[measured] MoOBr3 (P42/mnm, tetragonal, shortest Mo-O, for Mo-O): bond length = 1.6 Å
[measured] SbCl5(POCl3) (molecular adduct crystal, for Sb-Cl): bond length = 2.3 Å
[measured] NaLi2BO3 (P21/c, longest of three B-O distances, for B-O): bond length = 1.4 Å
[measured] VH1.92 (for V-H): bond length = 1.9 Å
[measured] SrTiO3 (perovskite, for Sr-O): bond length = 2.8 Å
[measured] In (A6, for In-In, 293 K): bond length = 3.2 Å
[measured] La2O3 (A type, longer bonds, to octahedrally coordinated O, for La-O): bond length = 2.7 Å
[measured] Ba3In2O5Cl2 (I4/mmm, for In-O): bond length = 2 Å
[measured] Sc2S3 (mean metal-anion distance, for Sc-S): bond length = 2.6 Å
[measured] Re (for Re-Re, 298 K): bond length = 2.7 Å
[measured] B4Cl4 (P42/nmc, shorter of two B-B distances, for B-B): bond length = 1.7 Å
[measured] SmP5O14 (P21/c, monoclinic I, mean over coordination polyhedron, for Sm-O): bond length = 2.4 Å
[measured] TlGaSe2 (I4/mcm, TlSe type, high-pressure form II, for Ga-Se): bond length = 2.4 Å
[measured] NiAsS (pyrite type, for Ni-S): bond length = 2.3 Å
[measured] Li2CO3 (C2/c, shorter of two C-O distances, for C-O): bond length = 1.3 Å
[measured] CsHSeO4 (Se-OH bond, to hydroxyl oxygen, for Se-O): bond length = 1.7 Å